Laboratory data

composition & method & transverse speed of sound [m/s] \\
\hline
SnTe (Fm-3m, rock salt, faster of two transverse modes, along [110], 300 K) & experiment & 2900 \\